Measured properties

## BaFe11MnO19 (powder, hexaferrite, 4f2 site, for Fe, 300 K)
Measured results
hyperfine field: 50.6 T

## GdAl2 (for Gd)
Measured results
hyperfine field: 16 T

## GdFe9V3 (I4/mmm, ThMn12 type, average over Fe sites, for Fe, 4.2 K)
Measured results
hyperfine field: 18.8 T

## Y3Fe5O12 (garnet, tetrahedral A site, for Fe)
Measured results
hyperfine field: 47.8 T

## TbMn6Sn5.4Ga0.6 (Sn-2d site, moments perpendicular to c, for Sn, 200 K)
Measured results
hyperfine field: 25.18 T

## FeB (polycrystal, FeB phase in arc-melted Fe-B specimen, for Fe, 298 K)
Measured results
hyperfine field: 11.9 T